Experimental results

Q: What Schottky barrier for electrons has been measured for ZnSe (n-type; average where reported values spread, with Pb, 300 K)?
A: 1.15 eV.

Task: give the experimental result for ZnSe (n-type, with In, 300 K).
Answer: Schottky barrier for electrons 0.91 eV

Task: give the experimental result for SiC (P63mc, (0001) face, 6H, n-type, Si-face, with Cu, 298 K).
Answer: Schottky barrier for electrons 1.2 eV

Task: give the experimental result for SiC (6H, n-type, C face, with Al, 300 K).
Answer: Schottky barrier for electrons 0.96 eV

Q: What Schottky barrier for electrons has been measured for Si (n-type; average where reported values spread, with Os, 300 K)?
A: 0.7 eV.

Q: What Schottky barrier for electrons has been measured for Si (n-type, with Zn, 300 K)?
A: 0.75 eV.

Q: What Schottky barrier for electrons has been measured for SiO2 (amorphous, film, photoelectric threshold, metal into oxide, with W, 300 K)?
A: 3.6 eV.

Q: What Schottky barrier for electrons has been measured for SiC (P63mc, 4H, n-type, with Ni, 723 K)?
A: 1.08 eV.

Q: What Schottky barrier for electrons has been measured for CdS (n-type; average where reported values spread, with Pb, 300 K)?
A: 0.59 eV.

Task: give the experimental result for Si ((111) face, n-type, type A epitaxial interface, 7-fold coordinated, with NiSi2).
Answer: Schottky barrier for electrons 0.65 eV

Q: What Schottky barrier for electrons has been measured for GaAs ((100) face, epitaxial Al by MBE, As-stabilized surface, with Al)?
A: 0.66 eV.

Q: What Schottky barrier for electrons has been measured for Si (thick diode, with Pb)?
A: 0.7 eV.